CsCoPdF5 (orthorhombic) was studied experimentally, and its unit cell equals a = 6.527 Å, b = 7.553 Å, c = 10.659 Å.